Measured properties

Q: What unit cell has been measured for Nd1.1Fe2Co2B4 (298 K)?
A: a = 7.094 Å.

Task: give the experimental result for Ca5(SiO4)2(SO4) (sulphate-spurrite).
Answer: unit cell a = 10.18 Å, b = 15.41 Å, c = 6.85 Å